- Ge (Fd-3m, diamond, along [001]): Young's modulus (measured) 102.9 GPa
- Al2Cu (polycrystal, body-centered tetragonal): Young's modulus (measured) 94.54 GPa
- P (black phosphorus, suspended few-layer flakes 4-30 nm thick, in high vacuum): Young's modulus (measured) 46 GPa
- SiC (polycrystal, CVD, 99.9995% purity): Young's modulus (measured) 434 GPa